Measured properties

| compound | Debye temperature [K], experimental |
|---|---|
| Ba8Ga16Ge30 (n-type) | 288 |
| InSb (F-43m, sphalerite, 300 K) | 204 |
| RbF (Fm-3m, NaCl structure, from room-temperature elastic constants, elastic, 298 K) | 212 |
| Al (fit to heat capacity over whole temperature range, calorimetric) | 380 |
| Th (calorimetric) | 160 |
| Mo0.9Re0.1 (Im-3m, bcc, calorimetric) | 440 |
| Si (300 K) | 692 |
| Bi (polycrystal, from room-temperature elastic constants, elastic, 298 K) | 111 |